{"formula": "Na2CaMg5Si8O22F2 (fluor-richterite, 298 K)", "source": "measured", "monoclinic angle β [°]": 104}
{"formula": "CuAl4(SO4)(OH)12(H2O)3 (chalcoalumite)", "source": "measured", "monoclinic angle β [°]": 96}
{"formula": "RhF5 (monoclinic)", "source": "measured", "monoclinic angle β [°]": 99}
{"formula": "(YS)1.23NbS2 (NbS2 (H) subcell of misfit layer compound)", "source": "measured", "monoclinic angle β [°]": 93}